Experimental results

Measurements on Mg3Al2Si3O12 (Ia-3d, pyrope garnet, from unit cell) yield a density of 3.559 g/cm³. By experiment, one obtains for PH4I (298 K) a density of 2.86 g/cm³. By experiment, one obtains for SrZrO3 (tetragonal perovskite, theoretical density, 1173 K) a density of 5.3 g/cm³. By experiment, one obtains for Ag6.4Hg0.8SiSe6 (cubic β-phase) a density of 6.9212 g/cm³. By experiment, one obtains for HfO2 (tetragonal) a density of 10 g/cm³. By experiment, one obtains for HgS (F-43m, metacinnabar, sphalerite type, X-ray density) a density of 7.633 g/cm³. By experiment, one obtains for Na2Al2Si3O10(H2O)2 (natrolite, specific gravity of mineral) a density of 2.25 g/cm³. Measurements on KMg(SO4)Cl(H2O)3 (kainite, specific gravity of mineral, 298 K) yield a density of 2.15 g/cm³. Measurements on BeO (ceramic, true density) yield a density of 3.03 g/cm³. By experiment, one obtains for Na0.7K0.3Cl (directly measured bulk density, includes Schottky defects) a density of 2.0683 g/cm³. By experiment, one obtains for Hf (hexagonal, 298 K) a density of 13.3 g/cm³. Measurements on ZnS (powder, typical pigment grade) yield a density of 4 g/cm³. Measurements on FeTiO3 (R-3, ilmenite) yield a density of 4.5 g/cm³. Measurements on La6FeGe2S14 (hexagonal, from X-ray cell) yield a density of 4.59 g/cm³. Measurements on CsBr2I (Pnma) yield a density of 4.25 g/cm³. By experiment, one obtains for Li(NH3)4 (cubic, derived from measured hexagonal density, latent heat and pressure shift of transition) a density of 0.53 g/cm³. Measurements on Pd73Sn14Te13 (tetragonal, high-temperature modification, calculated from X-ray cell) yield a density of 10.71 g/cm³. By experiment, one obtains for SrY2Se4 (Pnma, CaFe2O4 type) a density of 5 g/cm³. By experiment, one obtains for NH3 (solid, 88.1 K) a density of 0.836 g/cm³. Measurements on Pt0.929Pd0.071 (composition converted from 96/4 mass percent) yield a density of 20.8 g/cm³. Measurements on CoO yield a density of 6.4 g/cm³. Measurements on Na2S(H2O)5 (orthorhombic, 298 K) yield a density of 1.58 g/cm³. By experiment, one obtains for Na3RbHg2Ge2S8 (orthorhombic) a density of 4.073 g/cm³. Measurements on HgBi2S4 (grumiplucite, calculated from X-ray cell) yield a density of 7 g/cm³.